Reported measurements

Experiment gives SiO2 (β-quartz) a unit cell of a = 5 Å, c = 5.5 Å.
Experiments find that Ga0.9In0.1 (alpha-U type, metastable phase, 80 K) has a unit cell of a = 2.77 Å, b = 8.183 Å, c = 3.306 Å.
Experiments find that ScN (Fm-3m, rock-salt, relaxed) has a unit cell of a = 4.501 Å.
Experiment gives Cu2CdGeS4 (orthorhombic) a unit cell of a = 7.703 Å.
Experiments find that Fe3C (P6322, ε) has a unit cell of a = 4.77 Å, c = 4.35 Å.
Experiments find that Pd6P (deuterium-free host) has a unit cell of a = 5.674 Å, b = 9.441 Å, c = 8.21 Å.
Experiments find that Al6Si2O13 (mullite) has a unit cell of a = 7.54 Å, b = 7.693 Å, c = 2.89 Å.
Experiments find that Ti2.2S4 (P63mc, hexagonal cell) has a unit cell of a = 3.413 Å, c = 11.46 Å.
Experiments find that Na4P4O12(H2O)1 has a unit cell of a = 13.654 Å, b = 13.475 Å, c = 6.291 Å.
Experiments find that AgBiSe2 (halite, high-temperature phase) has a unit cell of a = 5.82 Å.
Experiment gives KAlSi2O6 (leucite, tetragonal) a unit cell of c = 13.65 Å.
Experiment gives Sc2Se3 (Sc2S3 type, orthorhombic, 298 K) a unit cell of a = 10.841 Å, b = 7.67 Å, c = 22.977 Å.
Experiments find that Ne (Fm-3m, fcc, 4.2 K) has a unit cell of a = 4.429 Å.
Experiments find that ScNiSi (Co2Si type) has a unit cell of a = 6.38 Å, b = 4.02 Å, c = 6.93 Å.
Experiment gives Ca3Al2O6(CaCl2)0.5(Ca(OH)2)0.37(CaCO3)0.13(H2O)11 (hydrocalumite, natural, minor MgO and alkali impurities) a unit cell of a = 10.017 Å, b = 11.512 Å, c = 16.286 Å.
Experiment gives Cr3C2 (orthorhombic Pbnm) a unit cell of a = 11.47 Å, b = 5.545 Å, c = 2.83 Å.
Experiments find that W2B5 (hexagonal (ε)) has a unit cell of a = 2.982 Å, c = 13.87 Å.
Experiment gives Mg(NH3)6Cl2 (Fm-3m, J1_1 (K2PtCl6 type)) a unit cell of a = 10.17 Å.
Experiments find that Mn2O3(OH) (groutellite, orthorhombic) has a unit cell of a = 4.61 Å, b = 9.54 Å, c = 2.88 Å.
Experiment gives V3Ge (Pm-3n, β-W type) a unit cell of a = 4.759 Å.
Experiments find that SnTe (Fm-3m, rocksalt) has a unit cell of a = 6.31 Å.
Experiments find that YOF (R-3m, β, rhombohedral) has a unit cell of a = 3.826 Å, c = 18.966 Å.
Experiments find that CeSi2 (I41/amd, ThSi2 type) has a unit cell of c = 13.87 Å.
Experiments find that AgInTe2 (I-42d, chalcopyrite) has a unit cell of a = 6.4 Å.